Measured properties

composition, source, electron mobility [m²/(V s)]
"InAs0.04Sb0.96 (film, n-type, 100 um epilayer grown from graphite boat, substrate removed, Hall, 300 K)", experimental, 6
"Si (Fd-3m, diamond, intrinsic, drift, 300 K)", experimental, 0.14
"HgTe0.4Se0.6 (F-43m, polycrystal, 1.8e+17 carriers per cm³, zincblende, Hall, 77 K)", experimental, 2.9
"Mg2Pb (Fm-3m, antifluorite, approximate value, 4 K)", experimental, 10
"Si (n-type FZ wafer, calculated doping density corrected for freeze-out, 77 K)", experimental, 1.1
"Ge (Fd-3m, diamond, highest value, Hall, 300 K)", experimental, 0.38
"Ga0.8In0.2Sb (polycrystal, 300 K)", experimental, 0.8
"InSb (film, n-type epilayer on GaAs by magnetron sputter epitaxy, highest observed, 300 K)", experimental, 1.5
"PbTe (1.8e+18 carriers per cm³, n-type, ZrCl4-doped ingot, Hall, 298 K)", experimental, 0.13
"Cd3As2 (film, evaporated film, annealed at 590 C, Hall)", experimental, 0.55
"In0.5Ga0.5As (1e+14 carriers per cm³, random In/Ga arrangement, Hall, 50 K)", experimental, 5
"Hg0.79Cd0.21Te (film, 3.8e+14 carriers per cm³, n-type MBE layer, bulk electrons separated from interface electrons, Hall, 110 K)", experimental, 5.7
"Si (Fd-3m, diamond, 77 K)", experimental, 2.1
"ZnS (F-43m, zincblende, 293 K)", experimental, 0.014
Si (77 K), experimental, 1.9
"HgSe (1.1e+18 carriers per cm³, Hall, 100 K)", experimental, 3.5